Laboratory data

Ti (polycrystal, 99.0% Ti, annealed bar) by measurement -> Poisson's ratio 0.34
RbBr (Fm-3m, rock salt, Hill average of measured single-crystal constants, 300 K) by measurement -> Poisson's ratio 0.297
Y2O3 (Ia-3, cubic) by measurement -> Poisson's ratio 0.3
Pb (Fm-3m, fcc) by measurement -> Poisson's ratio 0.45
RbCoF3 (Pm-3m, perovskite (cubic), Hill average from single-crystal constants, 295 K) by measurement -> Poisson's ratio 0.287
(Mg0.61Fe0.36Ca0.03)3Al2Si3O12 (garnet) by measurement -> Poisson's ratio 0.264
LiBaF3 (cubic, Hill average of single-crystal elastic constants, 293 K) by measurement -> Poisson's ratio 0.244
HfC (cubic) by measurement -> Poisson's ratio 0.166
MnO (Fm-3m, rock salt, Hill average from single-crystal constants, 280 K) by measurement -> Poisson's ratio 0.302
Th (Fm-3m, fcc) by measurement -> Poisson's ratio 0.258
Ag (polycrystal, drawn rod) by measurement -> Poisson's ratio 0.379
BaF2 (polycrystal, cubic, polycrystal average from single-crystal data, 293 K) by measurement -> Poisson's ratio 0.31
Si (298 K) by measurement -> Poisson's ratio 0.24
V (293 K) by measurement -> Poisson's ratio 0.36
Sn (tetragonal, 298 K) by measurement -> Poisson's ratio 0.33
NaCl (rock salt) by measurement -> Poisson's ratio 0.25